Reported measurements

| composition | heat of adsorption [kcal/mol], measured |
|---|---|
| Pt (polycrystal, β state, for H2, 300 K) | 26 |
| Pd ((100) face, fcc, initial heat, low coverage, for CO) | 37 |
| Ni (desorption energy, dilute adlayer, for H) | 67 |
| ThO2 (chemisorption, for C2H5OH, 325 to 373 K) | 14 |
| Ni (film, initial heat, evaporated film, for C2H4) | 58 |
| W (for O) | 97 |
| Cu (film, initial heat, evaporated film, for C2H2) | 19 |
| Nb (for O) | 164 |